Task: give the experimental result for FeF2 (P42/mnm, rutile).
Answer: unit cell a = 4.69 Å, c = 3.31 Å

Task: give the experimental result for Na2ZrSi3O9(H2O)2 (P63/mmc, catapleiite, hexagonal).
Answer: unit cell a = 7.4 Å, c = 10.05 Å

Q: What unit cell has been measured for Th0.212La0.788O1.606 (ψ4 (12R), approximate composition, hexagonal cell)?
A: a = 3.98 Å.

Q: What unit cell has been measured for AlP (F-43m, zincblende, 300 K)?
A: a = 5.46 Å.

Task: give the experimental result for FeBr2 (P-3m1, CdI2 type).
Answer: unit cell c = 6.2 Å

Q: What unit cell has been measured for Hg0.69Ga1.54Se3 (ordered tetragonal, 77 mol% Ga2Se3 in 3HgSe-Ga2Se3)?
A: a = 5.7 Å, c = 10.82 Å.

Task: give the experimental result for Ti3Ag (γ, ordered f.c. tetragonal (distorted Cu3Au type), phase at about 30 at.% Ag, existence disputed).
Answer: unit cell a = 4.19 Å, c = 3.95 Å

Q: What unit cell has been measured for Li5SiP3 (cubic)?
A: a = 5.85 Å.

Q: What unit cell has been measured for LaMn0.95Cr0.05O3 (monoclinic distorted perovskite)?
A: a = 7.96 Å, b = 7.72 Å, c = 7.96 Å.

Task: give the experimental result for AcOF (cubic fluorite-like).
Answer: unit cell a = 5.94 Å

Task: give the experimental result for Ni0.94Co0.06As1.86S0.14 (pararammelsbergite, 298 K).
Answer: unit cell a = 5.75 Å, b = 5.8 Å, c = 11.41 Å

Q: What unit cell has been measured for Fe3O4?
A: a = 8.38 Å.

Task: give the experimental result for Sb2O3 (Fd-3m, D6_1 (cubic)).
Answer: unit cell a = 11.16 Å

Task: give the experimental result for SmBaSrCu3O6.9 (tetragonal, oxygen content approximate).
Answer: unit cell c = 11.59 Å

Q: What unit cell has been measured for Tb2Sn2O7 (Fd-3m, pyrochlore)?
A: a = 10.43 Å.

Task: give the experimental result for Mn (Fm-3m, γ, phase stable above 1360 K).
Answer: unit cell a = 3.86 Å